La0.7Ca0.3CrO3 (ceramic, 97.4% dense, 1273 K) was studied experimentally, and its linear thermal expansion coefficient equals 11 10⁻⁶/K.
B2O3 (amorphous, glass) was studied experimentally, and its linear thermal expansion coefficient equals 15 10⁻⁶/K.
Ba0.5Sr0.5Co0.8Fe0.2O3 (ceramic, perovskite, oxygen-deficient (O3-δ), average including expansion from oxygen loss, 303 to 1173 K) was studied experimentally, and its linear thermal expansion coefficient equals 19 10⁻⁶/K.
As measured, Rh (polycrystal, 273 to 773 K) is found to have a linear thermal expansion coefficient of 9.7 10⁻⁶/K.
As measured, Cu0.706Zn0.294 (30 wt% Zn) is found to have a linear thermal expansion coefficient of 20 10⁻⁶/K.
As measured, Zn (P63/mmc, polycrystal, hcp, 293 to 473 K) is found to have a linear thermal expansion coefficient of 33 10⁻⁶/K.
Ba0.4Sr0.6Co0.8Fe0.2O3 (oxygen-deficient (O3-delta), may include chemical expansion, 298 to 1123 K) was studied experimentally, and its linear thermal expansion coefficient equals 19 10⁻⁶/K.
As measured, As2Se3 (amorphous) is found to have a linear thermal expansion coefficient of 21 10⁻⁶/K.
As measured, BaTiO3 (tetragonal, in the basal plane, 293 K) is found to have a linear thermal expansion coefficient of 16 10⁻⁶/K.
As measured, Pd (mean from room temperature to an upper limit within 100-390 C) is found to have a linear thermal expansion coefficient of 12 10⁻⁶/K.
Al2O3 (polycrystal, 150 K) was studied experimentally, and its linear thermal expansion coefficient equals 1.9 10⁻⁶/K.
As measured, Mg (polycrystal, 98.5% pure powder, sintered and extruded) is found to have a linear thermal expansion coefficient of 28 10⁻⁶/K.
As measured, MgO (periclase, 313 K) is found to have a linear thermal expansion coefficient of 10 10⁻⁶/K.
As measured, TiB is found to have a linear thermal expansion coefficient of 8.6 10⁻⁶/K.
S (rhombic) was studied experimentally, and its linear thermal expansion coefficient equals 70 10⁻⁶/K.
As measured, C (Fd-3m, diamond, synthetic) is found to have a linear thermal expansion coefficient of 1.1 10⁻⁶/K.
CaCO3 (R-3c, calcite, along c) was studied experimentally, and its linear thermal expansion coefficient equals 25 10⁻⁶/K.
As measured, Hg0.8Cd0.2Te (F-43m, zincblende, 300 K) is found to have a linear thermal expansion coefficient of 4.3 10⁻⁶/K.
Zr0.70V1.33Mo0.67O6.73 (Pa-3, cubic, 298 to 773 K) was studied experimentally, and its linear thermal expansion coefficient equals -4.5 10⁻⁶/K.
As measured, Al (mean over range, 273 to 473 K) is found to have a linear thermal expansion coefficient of 24 10⁻⁶/K.
In (in the basal plane, 4 K) was studied experimentally, and its linear thermal expansion coefficient equals 0.7 10⁻⁶/K.
SiO2 (amorphous, vitreous silica, 273 to 573 K) was studied experimentally, and its linear thermal expansion coefficient equals 0.54 10⁻⁶/K.
AlN (substrate material) was studied experimentally, and its linear thermal expansion coefficient equals 4.1 10⁻⁶/K.
ThO2 was studied experimentally, and its linear thermal expansion coefficient equals 8.9 10⁻⁶/K.
As measured, SrZrO3 (298 to 1273 K) is found to have a linear thermal expansion coefficient of 11 10⁻⁶/K.
SiO2 (amorphous, vitreous, 298 to 773 K) was studied experimentally, and its linear thermal expansion coefficient equals 0.53 10⁻⁶/K.
As measured, Al (polycrystal, 99% pure, annealed) is found to have a linear thermal expansion coefficient of 26 10⁻⁶/K.
As measured, Pu (P21/m, polycrystal, α, mean over phase range) is found to have a linear thermal expansion coefficient of 59 10⁻⁶/K.
BN (cubic, 293 to 1273 K) was studied experimentally, and its linear thermal expansion coefficient equals 4.4 10⁻⁶/K.
As measured, Al2O3 (ceramic, sintered) is found to have a linear thermal expansion coefficient of 8.1 10⁻⁶/K.
As measured, Al2TiO5 (ceramic, mean over range, likely microcracked ceramic, 300 to 1260 K) is found to have a linear thermal expansion coefficient of 2.3 10⁻⁶/K.
SiC (ceramic, mean) was studied experimentally, and its linear thermal expansion coefficient equals 3.9 10⁻⁶/K.